Laboratory data

composition	thermal conductivity (experimental) [W/(m K)]
TiN (cubic fcc, 293 K)	23
SiC (film, β)	70
C (diamond, 300 K)	1000
La1.2Ce0.4Ca0.4(Zr0.7Ce0.3)2O7 (pyrochlore)	1.165
SiC (ceramic, hot-pressed, approximate)	280
Ti (α, 33 K)	11.4
TiS2 (lattice part, near-stoichiometric, along c, 300 K)	4.2
Al2O3 (R-3c, sapphire, high purity, 77 K)	960
Lu (along a, 298 K)	13.8
Hf (contains 2 at% Zr, 323 K)	22.32
SiC (ceramic, typical substrate value)	270
C (Fd-3m, diamond, approximate value)	2500
TiO2 (P42/mnm, rutile, along c, 20 K)	1000
BN (ceramic, hexagonal, hot-pressed, perpendicular to pressing, 973 K)	27.2
CaCl2(H2O)6 (296 K)	1.09
Sb (in the basal plane, 298 K)	28.5
BeO (density 2.9 g/cm3)	260
AlN (ceramic, sintered with Y2O3-CaO additive)	170
Nb (298 K)	45
Cu (polycrystal, wrought, oxygen-free, 99.99+% purity)	392
SiO2 (amorphous, silica glass, 800 K)	2.17
Bi (in the basal plane, 80 K)	23
Si3N4 (ceramic, hot pressed, 1573 K)	15
AgCl (smoothed by polynomial fit in temperature, 298 K)	1.134
InP (n-type, n(77 K) = 2e16 cm-3, 150 K)	190
Zr (800 K)	21.6
GaAs (n-type, 2e16 cm-3 at 77 K, 80 K)	270
NbB2 (P6/mmm, AlB2 type, 293 K)	16.7
Cu (83 K)	577
Cr (total, at twice the Debye temperature)	66
Si3N4 (ceramic, commercial grade RN 175, nil porosity, 323 K)	30
Sb (77 K)	58